Experimental results

Experiment gives InP ((110) face, n-type, chemically etched surface, ideality factor 1.29, with In, 183 K) a Schottky barrier for electrons of 0.32 eV.
Experiments find that GaN ((0001) face, n-type, sputtered contact film also contains alpha-Ti, with TiN, 273 K) has a Schottky barrier for electrons of 0.46 eV.
Experiments find that GaAs (n-type, after annealing, with Au) has a Schottky barrier for electrons of 0.8 eV.
Experiments find that GaN (film, unintentionally doped n-type, HVPE, with Au) has a Schottky barrier for electrons of 0.94 eV.
Experiments find that CdTe (n-type, highest reported value, with In, 300 K) has a Schottky barrier for electrons of 0.69 eV.
Experiments find that Si (n-type, silicide contact, with MoSi2) has a Schottky barrier for electrons of 0.55 eV.
Experiment gives ZnO (film, N-doped, O-polar, grown at 300 C, ideality factor 3.5, with Au) a Schottky barrier for electrons of 0.37 eV.
Experiment gives Si ((111) face, n-type, vacuum-cleaved surface, with Ag) a Schottky barrier for electrons of 0.79 eV.